| formula | melting point [°C], measured |
|---|---|
| SnI2 (monoclinic) | 320 |
| Ba0.5Ca0.5F2 (solid solution, melting minimum) | 1037 |
| Ba | 717 |
| Pd (Fm-3m, fcc) | 1555 |
| CoSe | 1055 |
| GaAs (F-43m, zincblende) | 1235 |
| Ti2Be17 (congruent) | 1632 |
| Rh | 1965 |